Measured properties

- La0.008U0.992Be13: unit cell (measured) a = 10.26 Å
- U0.3Pu0.7Sn3: unit cell (measured) a = 4.62 Å
- HfC (Fm-3m, cubic): unit cell (measured) a = 4.64 Å
- KAl0.819B0.181Si3O8 (sanidine, bulk synthesis composition): unit cell (measured) a = 8.59 Å, b = 12.98 Å, c = 7.15 Å
- DyFe2B2 (I4/mmm, ThCr2Si2 type, 298 K): unit cell (measured) a = 3.54 Å, c = 9.44 Å
- KI (Fm-3m, rock-salt (NaCl type)): unit cell (measured) a = 7.06 Å
- TaSe2 (P63/mmc, 2Ha-NbS2 type): unit cell (measured) a = 3.44 Å
- PbBi8Te13 (trigonal): unit cell (measured) a = 4.4 Å, c = 132.89 Å
- Np (orthorhombic, 293 K): unit cell (measured) a = 4.72 Å, b = 4.89 Å, c = 6.66 Å
- HoSF (P4/nmm, powder, α (PbFCl type)): unit cell (measured) a = 3.76 Å, c = 6.79 Å
- TbCo3H4.5: unit cell (measured) a = 5.25 Å, c = 26.84 Å
- CuIn0.947Ga0.053S2 (I-42d, film, chalcopyrite, electrodeposited, annealed, Ga fraction from EDX, In2O3 also present): unit cell (measured) a = 5.51 Å, c = 11.07 Å
- CaTiO3 (perovskite): unit cell (measured) a = 5.38 Å, b = 5.45 Å, c = 7.64 Å
- Li2FeSiO4 (Pmnb): unit cell (measured) a = 6.29 Å, b = 10.66 Å, c = 5.04 Å
- AgLiSO4 (high-temperature, bcc anion lattice, 818 K): unit cell (measured) a = 5.76 Å
- ZrC0.957 (Fm-3m, NaCl type, 1267 K): unit cell (measured) a = 4.71 Å
- W12O34 (powder, spark plasma sintered, from only 10 main reflections): unit cell (measured) a = 17.23 Å, b = 3.78 Å, c = 19.5 Å
- WO2 (distorted rutile, rutile-type subcell of distorted form): unit cell (measured) a = 4.86 Å, c = 2.77 Å
- HgEuGeS4 (orthorhombic): unit cell (measured) a = 10.3 Å, b = 10.22 Å, c = 6.41 Å
- Ni: unit cell (measured) a = 3.52 Å
- Sm(OH)3 (hexagonal): unit cell (measured) a = 6.35 Å, c = 3.65 Å
- Ca2SiSe4 (orthorhombic): unit cell (measured) a = 14.08 Å, b = 8.56 Å, c = 6.52 Å
- (ZnS)0.897(CuGaS2)0.103 (F-43m, zincblende): unit cell (measured) a = 5.4 Å
- Mg3As2 (Ia-3, D5_3 (bixbyite type)): unit cell (measured) a = 12.35 Å